Mo2C was studied experimentally, and its melting point equals 2600 °C.

As measured, Y (hexagonal) is found to have a melting point of 1509 °C.

BaBiB11O19 was studied experimentally, and its melting point equals 807 °C.

Cs3ScBr6 was studied experimentally, and its melting point equals 757 °C.

NbC0.99 (Fm-3m, B1) was studied experimentally, and its melting point equals 3600 °C.

UO2Cl2 was studied experimentally, and its melting point equals 578 °C.

As measured, Cu2CdSiTe4 (tetragonal, incongruent) is found to have a melting point of 657 °C.

Ni (Fm-3m, fcc) was studied experimentally, and its melting point equals 1450 °C.

As measured, Zn is found to have a melting point of 415.3 °C.

FNO3 (solid) was studied experimentally, and its melting point equals -175 °C.

As measured, Tl3Bi5 is found to have a melting point of 211.7 °C.

As measured, Rb3AlF6 (congruent) is found to have a melting point of 985 °C.

As measured, CsCl is found to have a melting point of 639 °C.

Pd3Be (incongruent (peritectic)) was studied experimentally, and its melting point equals 960 °C.

As measured, Sb2O3 is found to have a melting point of 652 °C.

Am was studied experimentally, and its melting point equals 1176 °C.

Ca (Im-3m, bcc) was studied experimentally, and its melting point equals 850 °C.

As measured, NpF6 (Pnma, orthorhombic) is found to have a melting point of 55 °C.

Ca2Al2SiO7 (gehlenite, congruent, at 1 atm) was studied experimentally, and its melting point equals 1590 °C.

H3PO4 was studied experimentally, and its melting point equals 42 °C.

La2Ge2Se7 (incongruent) was studied experimentally, and its melting point equals 925 °C.

As measured, Zr0.75O0.25 (P63/mmc, hcp alpha-Zr solid solution, congruent, 25 at.% O) is found to have a melting point of 2130 °C.

As measured, La3S4 is found to have a melting point of 2100 °C.

As measured, PbS (cubic, approximate) is found to have a melting point of 1114 °C.